Values from experiment

[lab-measured] LiB3O5 (Pna21, at 435.8 nm, greatest principal value): refractive index = 1.6297
[lab-measured] K2PtF6 (least principal value): refractive index = 1.498
[lab-measured] SiO2 (amorphous, film, laser CVD film): refractive index = 1.48
[lab-measured] Ge (at 125000 nm): refractive index = 4.0067
[lab-measured] Ba2NaNb5O15 (at 1060 nm, along b): refractive index = 2.261
[lab-measured] (CaO)2(Al2O3)(H2O)5 (at 589 nm, along c): refractive index = 1.524
[lab-measured] Na2S2O3(H2O)5 (at 589 nm, monoclinic, middle principal value): refractive index = 1.508
[lab-measured] Al(OH)3 (at 589 nm, doyleite, greatest principal value): refractive index = 1.566
[lab-measured] MgAl4O7 (at 589 nm, spinel, synthetic, alumina-rich): refractive index = 1.724
[lab-measured] Al(UO2)3(PO4)2O(OH)(H2O)7 (P21/c, at 589 nm, upalite, greatest principal value): refractive index = 1.676
[lab-measured] SiO2 (at 589 nm, keatite, middle principal value): refractive index = 1.513
[lab-measured] Sc2O3 (film, at 550 nm, evaporated film): refractive index = 1.89
[lab-measured] SrB2(SiO4)2 (at 589 nm, greatest principal value): refractive index = 1.632
[lab-measured] ZnFe2O4 (at 589 nm, franklinite): refractive index = 2.36
[lab-measured] RbI (at 351 nm): refractive index = 1.73
[lab-measured] CaSO4 (Cmcm, at 686.7 nm, anhydrite, middle principal value): refractive index = 1.5724
[lab-measured] C (Fd-3m, diamond, 293 K): refractive index = 2.4
[lab-measured] Ag3AsS3 (at 671 nm, proustite, Li line, along c): refractive index = 2.711
[lab-measured] CdSe (at 10600 nm, in the basal plane): refractive index = 2.445
[lab-measured] HgGa2S4 (at 1150 nm, in the basal plane, 293 K): refractive index = 2.472
[lab-measured] Ca4Si2O7F2 (at 589 nm, least principal value): refractive index = 1.592
[lab-measured] NaCaB5O8(OH)2(H2O)3 (P21/c, at 589 nm, tuzlaite, greatest principal value): refractive index = 1.561
[lab-measured] PbS (film, at 3000 nm): refractive index = 4
[lab-measured] SiO2 (at 589 nm, dense high-pressure modification, synthesised above 160000 kg/cm2 at 1200-1400 C, least principal value): refractive index = 1.799